Values from experiment

[measured] Zn0.96Mn0.04O (P63mc, powder, wurtzite, 300 K): unit cell = a = 3.253 Å, c = 5.213 Å
[measured] CaTe (Fm-3m, rock salt): unit cell = a = 6.358 Å
[measured] Cs0.09TiS2 (powder): unit cell = a = 3.41 Å, c = 43.3 Å
[measured] MnNd3GaS7 (P63): unit cell = a = 9.91 Å, c = 6.07 Å
[measured] Cu0.6Co0.4Fe1.4Al0.6O4 (Fd-3m, polycrystal, spinel, 298 K): unit cell = a = 8.31 Å
[measured] Ni3Sn2 (P63/mmc, Ni2In type): unit cell = a = 4.145 Å, c = 5.214 Å
[measured] Ga2S3 (F-43m, α, sphalerite, low-temperature): unit cell = a = 5.181 Å
[measured] Ag3Sb (dyscrasite): unit cell = a = 2.996 Å, b = 5.235 Å, c = 4.83 Å
[measured] SrFe12O19 (P63/mmc, magnetoplumbite): unit cell = c = 23.01 Å
[measured] Rb2NiF4 (I4/mmm, K2NiF4 type): unit cell = a = 4.087 Å, c = 13.71 Å
[measured] Cu2MnIn (Fm-3m, L2_1 (Heusler)): unit cell = a = 6.186 Å
[measured] NbSe2 (2H): unit cell = a = 3.446 Å, c = 12.55 Å